W2C | experimental | density 17.34 g/cm³
Cs2TlMoF6 (Fm-3m, powder, elpasolite) | experimental | density 5.32 g/cm³
FeS2 (marcasite, specific gravity of natural mineral) | experimental | density 4.9 g/cm³
NaNH2 (298 K) | experimental | density 1.39 g/cm³
P (white, β) | experimental | density 1.88 g/cm³
Cu5Se4 (athabascaite, calculated from X-ray cell) | experimental | density 6.63 g/cm³
Ag0.96Pd0.04 | experimental | density 10.54 g/cm³
Ga3LaSnS7 (monoclinic, calculated from X-ray cell) | experimental | density 4.052 g/cm³
I2 (orthorhombic, 333 K) | experimental | density 4.89 g/cm³
LaCl3(H2O)7 (monoclinic) | experimental | density 2.223 g/cm³
P2S5 (298 K) | experimental | density 2.03 g/cm³
Mn2TeO6 (P42/mnm, powder, trirutile, 293 K) | experimental | density 5.69 g/cm³